Measurements on TbMn6Sn5.4Ga0.6 (Sn-2c site, moments along c, for Sn, 12 K) yield a quadrupole splitting of 1.2 mm/s.
By experiment, one obtains for FeOOH (β, first of two doublets, for Fe, 300 K) a quadrupole splitting of 0.53 mm/s.